Experimental results

## Al2P2O8(H2O)3 (AlPO-C hydrated (APC))
Experimental results
unit cell: a = 19.352 Å, b = 9.727 Å, c = 9.762 Å

## (BN)0.5C0.5 (cubic, diamond/c-BN type, quenched from high pressure)
Experimental results
unit cell: a = 3.602 Å

## RhBi2 (arsenopyrite, 298 K)
Experimental results
unit cell: c = 6.961 Å

## Sm2(SO4)3(H2O)8
Experimental results
unit cell: a = 13.598 Å

## Ca9Zn4Sb9 (Ca9Mn4Bi9 type)
Experimental results
unit cell: a = 21.92 Å, b = 12.5 Å, c = 4.54 Å

## Mo3C2 (α, cubic, rapidly cooled)
Experimental results
unit cell: a = 4.281 Å

## Mn79.5Fe15.6Cu4.9 (fct, martensite, face-centred tetragonal cell, 298 K)
Experimental results
unit cell: a = 3.752 Å, c = 3.634 Å

## Pt7Cu (Fm-3m, kitagohaite, Ca7Ge type)
Experimental results
unit cell: a = 7.789 Å

## Cd1.5PMo12O40(H2O)29 (Fd-3m, cubic, structure type B)
Experimental results
unit cell: a = 23.13 Å

## SbOCl
Experimental results
unit cell: a = 9.54 Å, b = 10.77 Å, c = 7.94 Å

## Zn5(OH)8F2
Experimental results
unit cell: a = 6.22 Å, c = 7.2 Å

## NaYF4 (Fm-3m, fluorite, metal atoms statistically distributed)
Experimental results
unit cell: a = 5.459 Å

## Nb2N (L'3, approximate composition)
Experimental results
unit cell: a = 3.05 Å, c = 4.96 Å

## (La0.18Sm0.20Dy0.18Er0.18Y0.26)2O3 (Ia-3, powder, C-type bixbyite, annealed at 1100 C, 65 nm crystallites)
Experimental results
unit cell: a = 10.804 Å

## LaCl3 (hexagonal)
Experimental results
unit cell: a = 7.483 Å, c = 4.364 Å

## Cs2SeCl6 (Fm-3m, K2PtCl6 type)
Experimental results
unit cell: a = 10.27 Å